Laboratory data

Q: What heat capacity has been measured for Y2O3?
A: 99.27 J/(mol K).

Task: give the experimental result for AgBr.
Answer: heat capacity 50.6 J/(mol K)

Q: What heat capacity has been measured for Cd (298 K)?
A: 24 J/(mol K).

Task: give the experimental result for S (rhombic, 293 K).
Answer: heat capacity 22.4 J/(mol K)